CuCr2Te4 (spinel) by measurement -> Curie temperature 365 K
Rh2MnSb (tetragonally distorted Heusler) by measurement -> Curie temperature 304 K
CrTe2 (1T, CVD-grown flake about 130 nm thick) by measurement -> Curie temperature 187 K
MnP (orthorhombic) by measurement -> Curie temperature 290 K
CaSrFeReO6 (double perovskite) by measurement -> Curie temperature 470 K
Ni3Al (Pm-3m, Cu3Au type) by measurement -> Curie temperature 41 K
GdCo11FeB6 (R-3m) by measurement -> Curie temperature 153 K
Y2Ni6.8 by measurement -> Curie temperature 60 K
(Tb0.45Dy0.55)0.8Er0.2Co2 (Fd-3m, polycrystal, MgCu2 type) by measurement -> Curie temperature 162 K
NiCo2O4 by measurement -> Curie temperature 350 K
Fe74Ni6B20 (amorphous) by measurement -> Curie temperature 713 K
FePd (L1_0) by measurement -> Curie temperature 760 K
La0.85Ba0.15Fe0.15Mn0.85O3 (perovskite, at 0.05 T) by measurement -> Curie temperature 165 K
YFe2 (Laves phase) by measurement -> Curie temperature 535 K
LuFe4B by measurement -> Curie temperature 586 K
Mn2VO4 by measurement -> Curie temperature 62 K
Ba2FeMoO6 (Fm-3m, ceramic, cubic double perovskite) by measurement -> Curie temperature 335 K
In0.93Mn0.07As (film, approximate, 9 nm p-type layer on AlSb) by measurement -> Curie temperature 35 K
CrS1.194 (ferrimagnetic, slow-cooled sample) by measurement -> Curie temperature 305 K
MgFeAlO4 (Fd-3m, spinel) by measurement -> Curie temperature 243 K
CuFe2O4 (Fd-3m, spinel) by measurement -> Curie temperature 758 K
Y2Mn2O7 (Fd-3m, pyrochlore, atypical ferromagnet, long-range order uncertain) by measurement -> Curie temperature 15 K
PrFe12B6 (first-order transition, metastable phase, approximate) by measurement -> Curie temperature 200 K
La0.67Sr0.33MnO3 (film) by measurement -> Curie temperature 360 K
Cr2S3 (CVD-grown, ferrimagnetic ordering (Néel) temperature) by measurement -> Curie temperature 120 K
Nd0.5Sr0.5MnO3 (on cooling, approximate) by measurement -> Curie temperature 252 K
Zr40Cu48Fe12 (amorphous, random ferromagnetic state) by measurement -> Curie temperature 30 K
Er3Fe5O12 (Ia-3d, garnet, ferrimagnetic Neel temperature) by measurement -> Curie temperature 556 K
Nd0.5Sr0.5MnO3 (Imma, polycrystal, orthorhombic perovskite, field cooled, 0.05 T) by measurement -> Curie temperature 260 K
FeMnO3 (approximate) by measurement -> Curie temperature 40 K
Fe1.67Ge (β) by measurement -> Curie temperature 485 K
La4Ba2Cu2O10 (P4/mbm, 422 phase, tetragonal) by measurement -> Curie temperature 5.2 K